Reported measurements

| formula | bond length [Å], measured |
|---|---|
| U2N2As (P-3m1, Ce2O2S type, mean of 4 bonds, for U-N) | 2.31 |
| BaNiO2 (Cmcm, for Ni-Ni) | 2.36 |
| K3Cr(O2)4 (longer of two Cr-O distances, refinement R = 8.5%, for Cr-O) | 1.972 |
| Tl (close-packed hexagonal, for Tl-Tl, 298 K) | 3.41 |
| NaNO3 (uncorrected for thermal motion, for N-O, 473 K) | 1.215 |
| CaSi2 (I41/amd, CaSi2-II, α-ThSi2 type, shorter bond, 1 per Si; quenched high-pressure phase at ambient pressure, for Si-Si) | 2.299 |
| Cu3AsS4 (enargite, Cu(2) site, three bonds, for Cu-S) | 2.32 |
| Er5(BO3)2F9 (C2/c, mean in BO3 group, for B-O, 293 K) | 1.408 |
| CaZn2P2 (P-3m1, CaAl2Si2 type, for Zn-P) | 2.44 |
| SiP2O7 (AIII, mean of six Si-O in SiO6 octahedron, for Si-O) | 1.763 |
| BN (h-BN, for B-N) | 1.44 |
| CsH (for Cs-H) | 3.188 |
| Zr (P63/mmc, A3 (hexagonal closest-packed), for Zr-Zr) | 3.166 |
| CdF2 (fluorite, for Cd-F) | 2.32 |
| LiAlSiO4 (P6422, β-eucryptite, average, for Si-O) | 1.604 |
| ZnSiP2 (I-42d, chalcopyrite, for Zn-P, 298 K) | 2.375 |